{"formula": "Si (acceptor, from slope below 50 K, for B)", "source": "measured", "defect level above the valence band [eV]": 0.043}
{"formula": "GaP (acceptor, neutral 3d7 state, approximate, for Ni)", "source": "measured", "defect level above the valence band [eV]": 0.5}
{"formula": "GaN (one of four Zn-related levels, for Zn)", "source": "measured", "defect level above the valence band [eV]": 1.2}
{"formula": "SiC (P63mc, 4H, irradiated p-type, tentative assignment, for C vacancy)", "source": "measured", "defect level above the valence band [eV]": 1.4}